Laboratory data

Q: What density has been measured for FeBr2 (hexagonal, 298 K)?
A: 4636 kg/m³.

Q: What density has been measured for Co0.5Fe0.5?
A: 8150 kg/m³.

Q: What density has been measured for Eu (bcc, 293 K)?
A: 5259 kg/m³.

Q: What density has been measured for MoS2?
A: 5000 kg/m³.

Task: give the experimental result for Cr (300 K).
Answer: density 7120 kg/m³

Q: What density has been measured for Si3N4 (whisker)?
A: 3183 kg/m³.

Q: What density has been measured for Ta (293 K)?
A: 16565 kg/m³.

Task: give the experimental result for H2SeO3 (288 K).
Answer: density 3004 kg/m³

Task: give the experimental result for Fe2O3 (powder, γ (maghemite)).
Answer: density 4800 kg/m³

Task: give the experimental result for W (99.5 wt% W, sintered, hot swaged and annealed, 293.15 K).
Answer: density 19293 kg/m³

Task: give the experimental result for Co (100 K).
Answer: density 8919 kg/m³

Task: give the experimental result for U (Cmcm, orthorhombic α (A20), 293 K).
Answer: density 18950 kg/m³

Task: give the experimental result for BeAlSiO4(OH) (P21/c, euclase).
Answer: density 3095 kg/m³

Q: What density has been measured for P (white (alpha-P4), 293 K)?
A: 1823.2 kg/m³.

Task: give the experimental result for Ag (99.9% pure, 293 K).
Answer: density 10524 kg/m³

Task: give the experimental result for AlB2 (P6/mmm, AlB2 type).
Answer: density 3190 kg/m³

Task: give the experimental result for C (amorphous, film, a-C, dc magnetron sputtered at 20 W).
Answer: density 2100 kg/m³

Q: What density has been measured for Zr0.7Y0.5Pr0.1O2.3 (Fm-3m, cubic fluorite)?
A: 5694 kg/m³.

Q: What density has been measured for LaC2?
A: 5290 kg/m³.

Task: give the experimental result for PbZn0.3067Nb0.6133Ti0.08O3 (PZN-8%PT, domain-engineered crystal).
Answer: density 8315 kg/m³

Task: give the experimental result for MgCr2O4 (Fd-3m, spinel).
Answer: density 4430 kg/m³

Task: give the experimental result for K2SO4 (373 K).
Answer: density 2660 kg/m³

Task: give the experimental result for PbAl12O19 (P63/mmc).
Answer: density 4590 kg/m³

Q: What density has been measured for AlOOH (Cmcm, boehmite, γ, 298 K)?
A: 2977 kg/m³.

Task: give the experimental result for BeO (300 K).
Answer: density 3000 kg/m³

Q: What density has been measured for Co0.5228Al0.4750 (Pm-3m, polycrystal, B2)?
A: 6127 kg/m³.

Q: What density has been measured for In (298 K)?
A: 7290 kg/m³.

Task: give the experimental result for Ca5(PO4)3F (P63/m, apatite).
Answer: density 3100 kg/m³

Task: give the experimental result for Mg10Si3O14(OH)4 (superhydrous B).
Answer: density 3327 kg/m³

Task: give the experimental result for TeO2 (amorphous).
Answer: density 5105 kg/m³

Task: give the experimental result for Pt (1000 K).
Answer: density 21010 kg/m³

Task: give the experimental result for SiC (ceramic, α (mainly 6H), hot-pressed, Al-based sintering aid).
Answer: density 3216 kg/m³